In the laboratory, SiC (F-43m, 3C, donor, C site, low temperature, for N) shows a defect level below the conduction band of 53.6 meV.
In the laboratory, GaAs (donor, As site, for S) shows a defect level below the conduction band of 6 meV.
In the laboratory, Si (double donor, singly ionised centre (+/2+), isolated, ground state 1s(A1), for Se) shows a defect level below the conduction band of 593.3 meV.
According to lab measurements, SiC (P63mc, 4H, donor, cubic-like site, for N) has a defect level below the conduction band of 100 meV.